Reported measurements

By experiment, one obtains for CdTe (film, 2e+16 carriers per cm³, n-type, In-doped, MBE epilayer, Hall, 300 K) an electron mobility of 600 cm²/(V s).
Measurements on GaN (film, n-type, 2 um layer on sapphire, Hall) yield an electron mobility of 176 cm²/(V s).
By experiment, one obtains for CdTe (cubic, 300 K) an electron mobility of 1000 cm²/(V s).
By experiment, one obtains for Ba7.96Ga15.48In0.46Sn30.06 (I-43m, 3.2e+19 carriers per cm³, type-VIII clathrate, n-type, Hall, 300 K) an electron mobility of 31 cm²/(V s).
Measurements on In2O3 (bixbyite, typical single-crystal value, 300 K) yield an electron mobility of 160 cm²/(V s).
By experiment, one obtains for BaSnO3 (La-doped, flux-grown, highest reported, Hall, 298 K) an electron mobility of 320 cm²/(V s).
By experiment, one obtains for Ru2Si3 (n-type, 300 K) an electron mobility of 10 cm²/(V s).
By experiment, one obtains for ZnO (along c) an electron mobility of 167 cm²/(V s).
By experiment, one obtains for Ga0.431In0.569As (film, nominally undoped, n-type, epitaxial on InP, Hall, 77 K) an electron mobility of 48500 cm²/(V s).
Measurements on Ge (Fd-3m, diamond, high purity, 300 K) yield an electron mobility of 3900 cm²/(V s).
By experiment, one obtains for SnO2 (film, 5e+20 carriers per cm³, F-doped, spray pyrolysis, carrier density approximate) an electron mobility of 23 cm²/(V s).
By experiment, one obtains for InP (2e+17 carriers per cm³, n-type) an electron mobility of 1150 cm²/(V s).
By experiment, one obtains for Cu2GeS3 (tetragonal, 298 K) an electron mobility of 360 cm²/(V s).
Measurements on GaP (300 K) yield an electron mobility of 175 cm²/(V s).
Measurements on Si (donor density 1e16 cm-3, 300 K) yield an electron mobility of 1200 cm²/(V s).
By experiment, one obtains for Si0.5Ge0.5 (approximate, minimum against composition, 298 K) an electron mobility of 170 cm²/(V s).
By experiment, one obtains for ZnO (8e+13 carriers per cm³, hydrothermal 2 inch wafer average, Hall) an electron mobility of 200 cm²/(V s).
Measurements on InSb (F-43m, zinc blende, approximate) yield an electron mobility of 80000 cm²/(V s).
Measurements on GaN (F-43m, film, 1e+16 carriers per cm³, cubic, undoped, n-type background, grown with NH3 on GaAs) yield an electron mobility of 70 cm²/(V s).
Measurements on GaAs (3e+14 carriers per cm³, inferred from size) yield an electron mobility of 5900 cm²/(V s).
By experiment, one obtains for SnO2 (film, 3.5e+20 carriers per cm³, F-doped, sprayed on black enamel at 740 C) an electron mobility of 45 cm²/(V s).
Measurements on CdO (film, 9.4e+20 carriers per cm³, In-doped, 125 nm thick, cathodic arc deposited at 425 °C) yield an electron mobility of 112 cm²/(V s).
Measurements on AlP yield an electron mobility of 100 cm²/(V s).
Measurements on InP (450 K) yield an electron mobility of 3000 cm²/(V s).